Experimental results

As measured, Rb2BaBr4 is found to have a melting point of 628 °C.